NH4H2PO4 (tetragonal, 293 K) was studied experimentally, and its elastic constant C11 equals 69 GPa.